Experimental results

By experiment, one obtains for Al (473 K) a thermal conductivity of 227.95 W/(m K).